compound, source, activation energy of ionic conduction [eV]
"H2O (ice, pure ice at ambient pressure, for H)", experimental, 0.7
"Li0.18La0.61TiO3 (ceramic, orthorhombic perovskite, dc, low-temperature end of curved Arrhenius plot (125-330 K), for Li)", experimental, 0.4
"KH2PO4 (undoped, below 180 C, for H)", experimental, 0.55
"K3.32Mg1.32Al20.68O34 (β''-alumina, typical Mg-stabilised composition, for K)", experimental, 0.15
SrCl2 (923 to 1053 K), experimental, 3.2
"AgPS3 (amorphous, bulk glass, for Ag)", experimental, 0.4
Pb0.875Th0.125F2.25 (for F), experimental, 0.32
Bi1.56W0.22O3 (for O), experimental, 0.59
CaF2 (893 to 1253 K), experimental, 2.1
NaCl (993 to 1073 K), experimental, 2.2
"CdF2 (Li-doped, extrinsic, association region, for F)", experimental, 0.71
"Li2SnS3 (monoclinic, for Li)", experimental, 0.59
"LiCl (Fm-3m, NaCl structure, 673 to 823 K)", experimental, 1.4
LiI (613 to 693 K), experimental, 1.1
"La0.9Sr0.1Ga0.8Mg0.2O3 (ceramic, oxygen-deficient, O3-delta, for O)", experimental, 1.1
"Li7P3S11 (triclinic, glass-ceramic, for Li)", experimental, 0.18